Reported measurements

Ni (polycrystal, cast block, average over directions) | measured | shear modulus 76.7 GPa
Mg2SiO4 (Fd-3m, ringwoodite (γ), isotropic aggregate average) | measured | shear modulus 119 GPa
Si (derived from measured elastic constants, along [110]) | measured | shear modulus 61.7 GPa
ZrC (polycrystal, cubic, isotropic average from single-crystal data, 293 K) | measured | shear modulus 170 GPa